composition	melting point (lab-measured) [°C]
MoB2 (P6/mmm, AlB2 type)	2250